Experimental results

As measured, SiO2 (amorphous, at 9091 nm, vitreous silica, at 1100 cm-1, peak of k in Si-O-Si stretch band) is found to have an extinction coefficient of 2.86.
NiSi2 (film, at 590.4 nm, polycrystalline film) was studied experimentally, and its extinction coefficient equals 2.217.
GaAs (film, at 82.66 nm, polycrystalline flash-evaporated film) was studied experimentally, and its extinction coefficient equals 0.28.
As measured, Ge4Sb2Te7 (amorphous, film, at 405 nm, 298 K) is found to have an extinction coefficient of 1.9.
As measured, Ti (at 700 nm) is found to have an extinction coefficient of 3.81.
Al (film, at 220 nm, 298 K) was studied experimentally, and its extinction coefficient equals 2.35.
Sn (film, at 10000 nm, 293 K) was studied experimentally, and its extinction coefficient equals 46.4.
AgSbTe2 (Fm-3m, film, at 650 nm, rock salt) was studied experimentally, and its extinction coefficient equals 3.5.
PbS (at 633 nm) was studied experimentally, and its extinction coefficient equals 1.46.
Fe (α, visible light) was studied experimentally, and its extinction coefficient equals 3.2.
As measured, ZnS (at 92 nm) is found to have an extinction coefficient of 0.6.
Pd2Si (at 590.4 nm, hexagonal, in the basal plane) was studied experimentally, and its extinction coefficient equals 3.05.
As measured, Fe (at 476.8 nm) is found to have an extinction coefficient of 3.3.
Na (film, at 254 nm, 298 K) was studied experimentally, and its extinction coefficient equals 0.621.
As measured, Ge2Sb2.5Te5 (amorphous, film, at 650 nm) is found to have an extinction coefficient of 1.89.
As measured, Si3N4 (amorphous, at 206.6 nm, noncrystalline) is found to have an extinction coefficient of 0.102.